Values from experiment

By experiment, one obtains for TiN (film, 4 um evaporated and sputtered coating on steel) a Vickers hardness of 2500 kgf/mm².